Reported measurements

compound & method & density [g/cm³] \\
\hline
K2Mn3S4 (orthorhombic) & experiment & 2.85 \\
V2O5 (shcherbinaite, synthetic) & experiment & 3.36 \\